Reported measurements

In the laboratory, CaC2 (at 589 nm, tetragonal, 298 K) shows a refractive index of 1.75.

In the laboratory, CdTe (film, in the near infrared) shows a refractive index of 3.05.